Reported measurements

Pu (Im-3m, ε, 763 K) by measurement -> unit cell a = 3.636 Å